BaZn(TeO3)Cl2 is a wide-gap material. Its band gap is about 4.48 eV.

Consider Gd2Cl3, which has a band gap of 0.85 eV.